Experimental results

- Hg0.82Cd0.18Te (300 K): band gap (experimental) 0.15 eV
- BaO: band gap (experimental) 3.7 eV